Experimental results

Researchers measured Ba(Sr0.33Ta0.67)O3 (perovskite-type) and found that its density is 7.3 g/cm³.
When Fe3O4 (Fd-3m, spinel) is measured, the density is 5.1 g/cm³.
When Fe (commercial purity, 99.95% Fe) is measured, the density is 7.9 g/cm³.
When NaCl0.215Br0.785 (Fm-3m, rock salt, X-ray density, 300 K) is measured, the density is 3 g/cm³.
When HfSi2 (theoretical density) is measured, the density is 8 g/cm³.
When S (β) is measured, the density is 2 g/cm³.
When Al2SiO5 (andalusite) is measured, the density is 3.1 g/cm³.
Researchers measured La and found that its density is 6.1 g/cm³.
Researchers measured NaCaB5O8(OH)2(H2O)3 (P21/c, tuzlaite, measured specific gravity) and found that its density is 2.2 g/cm³.
Researchers measured Ag2S (argentite (acanthite)) and found that its density is 7.1 g/cm³.
When SrAl2Si6O16(H2O)5 (P21/m, brewsterite, from X-ray cell) is measured, the density is 2.4 g/cm³.
Researchers measured AlPO4 (α-quartz type, 298 K) and found that its density is 2.6 g/cm³.
When WOCl4 (I4, tetragonal) is measured, the density is 4 g/cm³.
When Cu2O (cuprite, specific gravity, natural mineral) is measured, the density is 6.2 g/cm³.
When BaZn2Fe16O27 (W-type hexagonal ferrite) is measured, the density is 5.4 g/cm³.
Researchers measured Yb2PbS4 (orthorhombic) and found that its density is 6.9 g/cm³.
When NaF (villiaumite) is measured, the density is 2.8 g/cm³.
Researchers measured FeO (Fm-3m, halite type) and found that its density is 6 g/cm³.
Researchers measured BaMn10O20(H2O)3 (C2/m, psilomelane) and found that its density is 4.7 g/cm³.
Researchers measured U2O5 (orthorhombic, X-ray density) and found that its density is 8.3 g/cm³.
When Zn2(AsO4)(OH) (adamite, orthorhombic, 288 K) is measured, the density is 4.5 g/cm³.
When InCl (298 K) is measured, the density is 4.2 g/cm³.
Researchers measured NH4N3 (orthorhombic, F5_8) and found that its density is 1.3 g/cm³.
Researchers measured Na2B18Se16 (P-3, x-ray density, 298 K) and found that its density is 3.4 g/cm³.